Experimental results

- Sb2Se3: optical gap (experimental) 1.11 eV
- Cd0.2Hg0.8Te (film, approximate absorption edge, infrared transmission): optical gap (experimental) 0.16 eV
- La2S3 (I-43d, γ, Th3P4-defect structure): optical gap (experimental) 2.9 eV
- SnO2 (film, spin coated, annealed at 370 C, Tauc plot): optical gap (experimental) 3.39 eV
- GaAs (edge taken at absorption coefficient 10 cm-1, optical absorption edge, 300 K): optical gap (experimental) 1.35 eV
- Cd0.4Zn0.6Te (film, zinc blende, direct; thermally evaporated, annealed at 400 C in Ar, UV-VIS-NIR spectroscopy): optical gap (experimental) 1.7 eV
- BiOBr (powder, indirect, hydrothermal photocatalyst powder, UV-vis diffuse reflectance Tauc): optical gap (experimental) 2.92 eV
- Si0.8N0.2 (amorphous, film, hydrogenated a-Si0.8N0.2:H): optical gap (experimental) 1.96 eV
- TiO2 (P42/mnm, rutile, optical, along c, 298 K): optical gap (experimental) 3.03 eV
- Bi1.5Sb0.5Te1.3Se1.7 (direct, linear fit of ε2 squared, 300 K): optical gap (experimental) 0.27 eV
- Fe2Ti2O7 (film, indirect, approximate, lower of two linear regimes, nanostructured sol-gel film with trace impurity phases, UV-Vis absorption): optical gap (experimental) 2.0 eV
- ZnO (film, Al-doped, sputtered from target with 2 wt% Al2O3, optical transmission): optical gap (experimental) 3.24 eV
- SmS (Fm-3m, NaCl structure, approximate): optical gap (experimental) 0.2 eV
- CdS (film, chemical bath film, annealed in N2, UV-visible transmission): optical gap (experimental) 2.27 eV
- Sn0.911Mg0.089O2 (P42/mnm, film, rutile, sputtered, annealed at 500 °C in air, nominal oxygen content, Tauc plot): optical gap (experimental) 4.13 eV
- KBiO3 (diffuse reflectance): optical gap (experimental) 2.04 eV
- FeSi2 (film, β, direct, polycrystalline film on Si(100), optical absorption, 77 K): optical gap (experimental) 0.88 eV
- TiO2 (I41/amd, film, anatase, on quartz, annealed in air at 500 °C, optical transmission and reflection): optical gap (experimental) 3.45 eV
- As2Te3 (amorphous, liquid quenched, 300 K): optical gap (experimental) 0.83 eV
- Li2WO4 (indirect allowed Tauc fit, UV-Vis Kubelka-Munk Tauc plot): optical gap (experimental) 3.5 eV
- C (Fd-3m, diamond): optical gap (experimental) 5.47 eV
- TaON (powder, UV-visible absorption): optical gap (experimental) 2.4 eV
- Si (amorphous, film, hydrogenated a-Si:H, typical value, depends on preparation, Tauc plot): optical gap (experimental) 1.7 eV
- AlSb (film, indirect Tauc exponent, co-sputtered at Al:Sb rate ratio 3:7, annealed at 200 C, Tauc plot): optical gap (experimental) 1.44 eV